Experimental results

- Cu0.77WO3 (triclinic): unit cell (measured) a = 5.85 Å, b = 6.65 Å, c = 4.88 Å
- Ba0.2Nd0.8CoO3 (powder, pseudocubic perovskite, doubled pseudocubic cell, nominal oxygen content): unit cell (measured) a = 7.632 Å
- Tl2Mg(SO4)2(H2O)6 (H4_4 ((NH4)2Mg(SO4)2(H2O)6 type)): unit cell (measured) a = 9.22 Å, b = 12.42 Å, c = 6.19 Å
- Ta3ZnAl2C (Fd-3m, eta (filled Ti2Ni type)): unit cell (measured) a = 11.63 Å
- CaMgSiO4 (monticellite (olivine), 298 K): unit cell (measured) a = 4.82 Å, b = 11.11 Å, c = 6.38 Å
- ZrO2 (cubic): unit cell (measured) a = 5.07 Å
- Li0.5SnVSe3 (lithium-intercalated layered compound): unit cell (measured) c = 24.42 Å
- Pt50.7In40.7P8.6 (hexagonal): unit cell (measured) a = 6.836 Å, c = 5.52 Å
- Bi4Ti3O12: unit cell (measured) a = 5.447 Å
- (NH4)3CrF6 (J2_1 or related type, cubic): unit cell (measured) a = 9.03 Å
- YbPdTl (P-62m, Fe2P type): unit cell (measured) a = 7.719 Å, c = 3.899 Å
- CaF2: unit cell (measured) a = 5.463 Å
- SrCuO2 (tetragonal): unit cell (measured) a = 3.93 Å, c = 3.43 Å
- KNiF3 (Pm-3m, cubic perovskite): unit cell (measured) a = 4.018 Å
- Cu2ZnGeTe4 (I-42m, stannite, 300 K): unit cell (measured) a = 5.977 Å, c = 11.883 Å
- PbGa6Te10 (rhombohedral): unit cell (measured) a = 14.465 Å
- Cd0.8Fe1.2SnS4: unit cell (measured) a = 10.56 Å
- WO3 (monoclinic): unit cell (measured) a = 7.297 Å, b = 7.539 Å, c = 7.688 Å
- Pr0.67Ba0.22Sr0.11MnO3 (powder, orthorhombic perovskite, Pnma, 298 K): unit cell (measured) a = 5.518 Å, b = 7.743 Å, c = 5.482 Å
- Pb(UO2)SiO4(H2O) (kasolite): unit cell (measured) a = 6.704 Å, b = 6.932 Å, c = 13.252 Å
- Re (P63/mmc, hexagonal close packed): unit cell (measured) a = 2.758 Å, c = 4.454 Å
- CaTcO3 (orthorhombic): unit cell (measured) a = 5.533 Å, b = 7.722 Å, c = 5.411 Å
- GdIr2 (Fd-3m, C15 Cu2Mg type): unit cell (measured) a = 7.55 Å
- Ba (cubic): unit cell (measured) a = 5.019 Å